Experimental results

As measured, La0.60Y0.07Ca0.33MnO3 (zero field) is found to have a Curie temperature of 150 K.